YMn2O5
Band gap: 1.21 eV

Mn4Si7
Band gap: 0.6 eV